Laboratory data

Task: give the experimental result for RhAs2 (P21/c, arsenopyrite type, anion-anion bond, for As-As, 298 K).
Answer: bond length 2.49 Å